Reported measurements

K2NaPdF6 (I4/mmm, tetragonal distorted elpasolite) | experimental | unit cell a = 5.87 Å, c = 8.72 Å
Cu2HgI4 (F-43m, zincblende, high-temperature form, cations randomly distributed) | experimental | unit cell a = 6.1 Å
SrZnSiSe4 (orthorhombic) | experimental | unit cell a = 10.867 Å, b = 10.718 Å, c = 6.292 Å
Pb4As2S6ICl (mutnovskite, orthorhombic) | experimental | unit cell b = 6.673 Å
NaAlGeO4 (CaFe2O4 type) | experimental | unit cell a = 8.871 Å, b = 10.402 Å, c = 2.84 Å
MnSe (Fm-3m, rock-salt (B1)) | experimental | unit cell a = 5.459 Å
Tc (hexagonal) | experimental | unit cell a = 2.74 Å, c = 4.398 Å
NaAl5O8 (β-alumina (hexagonal)) | experimental | unit cell a = 5.61 Å